- C ((111) face, diamond, liquid metal, natural face, roughness Ra 0.010-0.013 um, with Ge, 1373 K): work of adhesion (measured) 0.206 J/m²
- MgO ((111) face, liquid metal, from contact angle, with Sn, 873 K): work of adhesion (measured) 0.084 J/m²
- MgO ((100) face, solid metal particles, ultrahigh vacuum, with Pb): work of adhesion (measured) 0.57 J/m²
- BN (cubic, liquid alloy, (Cu + 10 wt.% Sn) + 10 wt.% Ti, in vacuum, with Cu0.817Sn0.049Ti0.134, 1223 K): work of adhesion (measured) 1.8 J/m²
- SiO2 (liquid metal, in Ar, with Ni, 1753 K): work of adhesion (measured) 0.942 J/m²
- Al2O3 (R-3c, (0001) face, α, liquid metal, in vacuum, with In): work of adhesion (measured) 0.309 J/m²
- Al2O3 (R-3c, (0001) face, α, solid metal particles, with Ni): work of adhesion (measured) 0.84 J/m²
- Al2O3 ((0001) face, liquid metal, with Ni): work of adhesion (measured) 1.275 J/m²
- SiO2 (amorphous, liquid metal with 2 at% Ti, Ti2O3 interlayer forms, with Sn0.98Ti0.02, 1423 K): work of adhesion (measured) 0.867 J/m²
- SiO2 (amorphous, few-layer graphene on substrate, with C): work of adhesion (measured) 0.31 J/m²
- Al2O3 (liquid metal, with In, 429 K): work of adhesion (measured) 0.245 J/m²
- Be (liquid metal, in argon, with Al, 983 K): work of adhesion (measured) 0.434 J/m²
- C (graphite, liquid metal, not carbon-saturated, with Co, 1773 K): work of adhesion (measured) 3.2 J/m²
- SiC (liquid metal, with Ge, 1323 K): work of adhesion (measured) 0.365 J/m²
- AlN (liquid metal, with Fe, 1873 K): work of adhesion (measured) 0.624 J/m²
- Al2O3 (R-3c, (0001) face, α, liquid metal, in vacuum or Ar + H2, with Cu): work of adhesion (measured) 0.676 J/m²
- SiC (ceramic, liquid metal with 42.1 at% Si, hot-pressed SiC, with Co, 1803 K): work of adhesion (measured) 1.696 J/m²
- BN (hexagonal, liquid metal, with Ni, 1773 K): work of adhesion (measured) 2.15 J/m²
- C (diamond, liquid metal, with In, 1073 K): work of adhesion (measured) 0.13 J/m²
- Al2O3 (liquid metal, high vacuum or neutral gas, with Cu, 1373 K): work of adhesion (measured) 0.49 J/m²
- C (graphite, liquid metal, with Bi): work of adhesion (measured) 0.095 J/m²
- C (graphite, liquid metal, with Ni, 1823 K): work of adhesion (measured) 2.63 J/m²
- Al2O3 (R-3c, (0001) face, α, liquid metal, in vacuum, with Ga): work of adhesion (measured) 0.467 J/m²
- C (diamond, liquid metal, with Sb): work of adhesion (measured) 0.18 J/m²